Band-gap energy
- Nb₃Tl: 0 eV
- NbRh: 0 eV
- niobium(V) bromide: 2.0 eV
- IrNb: 0 eV